Reported measurements

composition, source, reflectance [%]
"Fe3S4 (at 588 nm, smythite)", measured, 34.5
"Cr (film, at 1938 nm)", measured, 68.8
"Fe (at 10600 nm, listed for 9-11 um band)", measured, 93.8
"Zn (at 1650 nm, along c)", measured, 88.3
"Cu7Hg6 (R3m, at 540 nm, belendorffite)", measured, 71.9
Au (at 450 nm), measured, 43.4
"PbS (at 50000 nm, galena, natural crystal)", measured, 61
"Rh (film, at 600 nm)", measured, 78.3
Fe (at 9000 nm), measured, 93.8
"Pt (film, at 630 nm)", measured, 76.4
Ni (at 1000 nm), measured, 77.4
"Cu9S8 (at 580 nm, yarrowite, R1, lower-reflectance polarisation)", measured, 7.51
"Te (orange light, polished section)", measured, 63
"Fe (Im-3m, at 640 nm, bcc, native iron mineral, polished section)", measured, 59.6
"Au (at 10000 nm, largest of several measurements, 300 K)", measured, 99.4
"Al (film, at 600 nm, evaporated on polished stainless steel, hemispherical illumination, near-normal viewing, 298 K)", measured, 85.2